composition, source, elastic constant C12 [GPa]
"CaB2Si2O8 (danburite, 298 K)", experimental, 50
"GaAs (F-43m, β-ZnS type, 298 K)", experimental, 53.72
"PbF2 (cubic, 300 K)", experimental, 47.2
Pb(Mg0.2333Nb0.4667Ti0.3)O3, experimental, 149.6
Fe2SiO4 (550 K), experimental, 91
"Cu3Au (cubic, adiabatic, 298 K)", experimental, 138.3
"LiBr (cubic, 298 K)", experimental, 18.8
Al2O3 (sapphire), experimental, 158
CsF (300 K), experimental, 12.45
"GaAs (F-43m, β-ZnS type, 298 K)", experimental, 53.84
"RbI (Fm-3m, rock-salt)", experimental, 3.6
"CoO (Fm-3m, NaCl structure)", experimental, 144
CaSO4(H2O)2 (gypsum), experimental, 37.9
"MnF2 (P42/mnm, rutile)", experimental, 78
"LiNbO3 (trigonal, constant electric field)", experimental, 53
Co (hcp), experimental, 165
ZnS (300 K), experimental, 65.3
"ThO2 (Fm-3m, fluorite)", experimental, 106
RbBr, experimental, 4.8
"NaF (adiabatic, 298 K)", experimental, 24
"C (Fd-3m, diamond, 149.3 K)", experimental, 125
SiO2 (α quartz), experimental, 7.09
"PbSe (Fm-3m, rock salt, 195.8 K)", experimental, 19.8
"Al4SiO8 (mullite, 298 K)", experimental, 112.9